- ZnGeP2 (tetragonal, along c): linear thermal expansion coefficient (experimental) 5 10⁻⁶/K
- Gd3Ga5O12 (garnet, undoped, approximate): linear thermal expansion coefficient (experimental) 7 10⁻⁶/K
- NpO2 (Fm-3m, fluorite, 293 to 1273 K): linear thermal expansion coefficient (experimental) 11 10⁻⁶/K
- Ga2O3 (β, along [010], 600 K): linear thermal expansion coefficient (experimental) 4.51 10⁻⁶/K